According to lab measurements, SiC (hexagonal) has a hole mass of 1 m_e.
According to lab measurements, InAs (light holes) has a hole mass of 0.027 m_e.